Values from experiment

## Cu (film, at 10250 nm, evaporated copper)
Measured results
refractive index: 11